Experimental results

- Ca3SiO5 (R3m, R, stabilized with Sr): unit cell (measured) a = 7.057 Å, c = 24.974 Å
- Pb6Bi2S9 (heyrovskyite): unit cell (measured) b = 31.21 Å
- (NH4)3Sc(SO4)3 (powder, monoclinic): unit cell (measured) a = 11.588 Å, b = 15.422 Å, c = 13.184 Å
- NaCoBP2O8(H2O) (monoclinic): unit cell (measured) a = 6.547 Å, b = 11.404 Å, c = 9.65 Å